Laboratory data

- BaSm2Ti4O12 (ceramic, at 1 MHz): static permittivity (measured) 81
- Al0.97Sc0.03N (film, c-axis oriented sputtered film, along c, 298 K): static permittivity (measured) 10.95
- Al2O3 (film, anodic oxide): static permittivity (measured) 9.5
- Ba3Nd2Ti2Nb2O15 (ceramic, at 5.1 GHz): static permittivity (measured) 46.8